Values from experiment

V (bcc) | experimental | Grüneisen parameter 1.4
CdF2 (Fm-3m, fluorite, 295 K) | experimental | Grüneisen parameter 2.447
Th | experimental | Grüneisen parameter 1.65
CO2 (Pa-3, 80 K) | experimental | Grüneisen parameter 2.14